Laboratory data

Experiments find that AlB2 (hexagonal, incongruent, peritectic) has a melting point of 975 °C.